Laboratory data

[measured] RbGaGeS4 (orthorhombic): unit cell = a = 16.854 Å, b = 7.133 Å, c = 12.141 Å
[measured] U2N2S (P-3m1, hexagonal La2O3 type): unit cell = a = 3.828 Å
[measured] Gd (P63/mmc, powder, hcp, 285 K): unit cell = c = 5.781 Å
[measured] AgInS2 (I-42d, chalcopyrite): unit cell = a = 5.879 Å, c = 11.203 Å
[measured] Dy(OH)3 (P63/m, hexagonal): unit cell = a = 6.28 Å, c = 3.569 Å
[measured] FeVO4 (CrVO4-type (FeVO4-II)): unit cell = a = 5.628 Å, b = 8.272 Å, c = 6.112 Å
[measured] PdSb (hexagonal): unit cell = a = 4.078 Å, c = 5.591 Å
[measured] BaLa0.2Fe11.8O19 (P63/mmc, powder, magnetoplumbite, 298 K): unit cell = a = 5.895 Å, c = 23.209 Å
[measured] VSO4(H2O)6: unit cell = a = 10.081 Å, b = 7.286 Å, c = 24.445 Å
[measured] K3VO4 (I-42m, powder, β): unit cell = a = 5.93 Å, c = 8.11 Å
[measured] KI (calculated from density assuming 4 formula units per cubic cell, Avogadro number 6.2e23): unit cell = a = 7.05 Å
[measured] Se (alpha, monoclinic, 298 K): unit cell = a = 11.52 Å, b = 9 Å
[measured] La3Al (Pm-3m, Cu3Au type): unit cell = a = 5.093 Å
[measured] Na2MgCrF7 (orthorhombic weberite): unit cell = a = 7.15 Å, b = 10.2 Å, c = 7.39 Å
[measured] Li2Fe0.5Ta0.5O3 (Fm-3m, disordered NaCl type): unit cell = a = 4.192 Å
[measured] TcOF4 (monoclinic): unit cell = a = 18.83 Å, b = 5.49 Å, c = 14.43 Å